Laboratory data

- MnCO3: standard entropy (experimental) 106 J/(mol K)
- Cr7C3 (S(298.15 K) - S(0 K), zero-point entropy not included, 298.15 K): standard entropy (experimental) 201 J/(mol K)
- Na3AlF6 (α, 298 K): standard entropy (experimental) 238 J/(mol K)
- CaAl2Si2O8 (hexagonal anorthite): standard entropy (experimental) 214.8 J/(mol K)
- LaI3 (298 K): standard entropy (experimental) 214.6 J/(mol K)
- Nb2O5 (powder, 298.15 K): standard entropy (experimental) 137.3 J/(mol K)
- Ca2SiO4 (γ (olivine), 298 K): standard entropy (experimental) 120.8 J/(mol K)
- CdSeO4: standard entropy (experimental) 164.43 J/(mol K)
- MgO (periclase, 298.15 K): standard entropy (experimental) 26.92 J/(mol K)
- InSb (cubic): standard entropy (experimental) 86 J/(mol K)
- Rb (298 K): standard entropy (experimental) 76.23 J/(mol K)
- NiCl2(H2O)6 (monoclinic, 298 K): standard entropy (experimental) 344 J/(mol K)
- AgF(H2O)2 (298 K): standard entropy (experimental) 159 J/(mol K)
- Dy (298.15 K): standard entropy (experimental) 74.77 J/(mol K)
- (NH4)2SO4 (rhombic, 298 K): standard entropy (experimental) 220 J/(mol K)
- Ce2S3 (298 K): standard entropy (experimental) 180.4 J/(mol K)
- NbO2 (298 K): standard entropy (experimental) 54.4 J/(mol K)
- Ca3(AsO4)2 (298.15 K): standard entropy (experimental) 226 J/(mol K)
- MgBr2(H2O)6 (monoclinic): standard entropy (experimental) 397 J/(mol K)
- La(OH)3 (hexagonal, 298 K): standard entropy (experimental) 117.81 J/(mol K)
- CdS (greenockite): standard entropy (experimental) 70.3 J/(mol K)
- Fe (bcc, 298 K): standard entropy (experimental) 27.3 J/(mol K)
- CaFeSi2O6 (hedenbergite, 298 K): standard entropy (experimental) 171.43 J/(mol K)
- CaHPO4(H2O)2 (monoclinic): standard entropy (experimental) 189 J/(mol K)